Values from experiment

| composition | work function [eV], experimental |
|---|---|
| TiO2 (film, solution-processed compact film on FTO) | 4.2 |